Si (double donor (+/++), interstitial, for V) by measurement -> defect level above the valence band 0.3 eV
Cs3Sb (film, acceptor, for excess Sb) by measurement -> defect level above the valence band 0.5 eV
Si (dominant level in n-type, for Au) by measurement -> defect level above the valence band 0.56 eV
Si (acceptor, optical, half-value wavelength of photoresponse, for In) by measurement -> defect level above the valence band 0.15 eV